As measured, RbBr (298 K) is found to have a unit cell of a = 6.854 Å.